Measured properties

composition	thermal conductivity (experimental) [W/(m K)]
Ni0.76Al0.24 (polycrystal, nominal composition, 300 K)	21.37
Fe (573 K)	56